Cu (293 to 1273 K) by measurement -> linear thermal expansion coefficient 21 10⁻⁶/K
KI (cubic, 700 K) by measurement -> linear thermal expansion coefficient 59 10⁻⁶/K
Pb (293 to 573 K) by measurement -> linear thermal expansion coefficient 31 10⁻⁶/K
Bi (along c, 10 K) by measurement -> linear thermal expansion coefficient 0.45 10⁻⁶/K